Reported measurements

formula	magnetic order (measured)
Mn0.6Fe2.4O4 (Fd-3m, spinel)	ferrimagnetic
EuTi0.96Cr0.04O3	ferromagnetic
UCoGe (orthorhombic)	ferromagnetic
Fe2O3 (R-3c, hematite, canted, weakly ferromagnetic above -10 C)	antiferromagnetic
Fe (Fm-3m, γ, fcc, coherent precipitates in copper)	antiferromagnetic
U3As4 (I-43d, Th3P4 type, non-collinear structure proposed)	ferromagnetic
LuMnO3 (orthorhombic, E-type, high-pressure form)	antiferromagnetic
Ho0.6Er0.4Rh4B4 (powder, moments parallel to c-axis, 1.6 K)	ferromagnetic